Reported measurements

BiCl3 (298 K) by measurement -> heat capacity 105 J/(mol K)
Ag2O (298 K) by measurement -> heat capacity 65.57 J/(mol K)
CsPbCl3 (Pm-3m, cubic perovskite, 323 K) by measurement -> heat capacity 129.4 J/(mol K)
LiCaAlF6 (P-31c, Cr-doped) by measurement -> heat capacity 176 J/(mol K)
Fe0.95O (wustite, 298 K) by measurement -> heat capacity 48.11 J/(mol K)
UOBr2 (298.15 K) by measurement -> heat capacity 98 J/(mol K)
Be2SiO4 (phenacite, 298 K) by measurement -> heat capacity 92.47 J/(mol K)
ZrSiO4 (I41/amd, zircon, mean over temperature range, 273 to 373 K) by measurement -> heat capacity 101 J/(mol K)
CaCl2 (α, 298.15 K) by measurement -> heat capacity 72.8 J/(mol K)
Ca(NO3)2(H2O)4 (298 K) by measurement -> heat capacity 300.5 J/(mol K)
CuFeS2 (copper pyrites, mean over range, 292 to 323 K) by measurement -> heat capacity 100 J/(mol K)
Gd by measurement -> heat capacity 36 J/(mol K)
Ga2O3 (monoclinic, 298 K) by measurement -> heat capacity 92.11 J/(mol K)
Ir (300 K) by measurement -> heat capacity 25.4 J/(mol K)
Na2B4O7(H2O)10 (C2/c, borax, 298 K) by measurement -> heat capacity 615 J/(mol K)
Fe3C (alpha-cementite) by measurement -> heat capacity 107.1 J/(mol K)